InP (F-43m, zinc blende, 300 K) | measured | density 4.787 g/cm³
Sb (R-3m, rhombohedral) | measured | density 6.69 g/cm³
Na8Eu2(Ge2S6)2 (monoclinic, calculated from X-ray cell) | measured | density 3.23 g/cm³
LiGaSe2 (calculated from X-ray cell) | measured | density 4.24 g/cm³
ZrO2 (monoclinic) | measured | density 5.823 g/cm³
InPO4 (orthorhombic) | measured | density 4.828 g/cm³
V (bcc, 293 K) | measured | density 6.15 g/cm³
Pm (298 K) | measured | density 7.17 g/cm³
Na0.41K0.59AlSi3O8 (synthetic high-temperature alkali feldspar series) | measured | density 2.562 g/cm³
PbSO4 (anglesite, specific gravity) | measured | density 6.3 g/cm³
LiY3GeS7 (hexagonal, X-ray density) | measured | density 3.962 g/cm³
MnNb2O6 (Pbcn, columbite) | measured | density 5.27 g/cm³